## YBa2Cu3O6.49 (orthorhombic, midpoint of diamagnetic transition)
Experimental results
superconducting temperature: 37 K

## Nb0.25Mo0.75 (approximate)
Experimental results
superconducting temperature: 0.04 K

## MgB2 (polycrystal, shock-wave consolidated at 940 C, oxide-free)
Experimental results
superconducting temperature: 38 K

## Nb0.06Ta0.94 (Im-3m, A2)
Experimental results
superconducting temperature: 4.6 K

## Mo0.5Pd0.5 (P63/mmc, A3)
Experimental results
superconducting temperature: 3.5 K

## Rb3Ba3C60 (Im-3, bcc)
Experimental results
superconducting temperature: 2 K

## Rb3Ba3C60 (bcc)
Experimental results
superconducting temperature: 2 K

## Be22W (Be22Re type)
Experimental results
superconducting temperature: 4.1 K

## Nb2SC (MAX phase)
Experimental results
superconducting temperature: 5 K

## In0.992Pb0.008 (mean free path 333 nm)
Experimental results
superconducting temperature: 3.4 K

## Nb3Sn (fast-neutron irradiated 4x10^20 cm^-2, annealed 400 C)
Experimental results
superconducting temperature: 1.4 K

## Rb2KC60 (fcc)
Experimental results
superconducting temperature: 27 K